Reported measurements

composition & method & electron–phonon coupling constant \\
\hline
LaRhSi3 & experiment & 0.5 \\
Pb0.75Bi0.25 (amorphous, film, tunnelling) & experiment & 2.7 \\
LiTi2O4 (Fd-3m, spinel, from Tc with mu* = 0.13, McMillan) & experiment & 0.68 \\
Zn (from Tc and Debye temperature, mu* = 0.1, McMillan) & experiment & 0.38 \\